Experimental results

In the laboratory, SiO2 (amorphous, at 589.262 nm, glass) shows a refractive index of 1.4584. According to lab measurements, AgAlS2 (I-42d, chalcopyrite) has a refractive index of 2.3.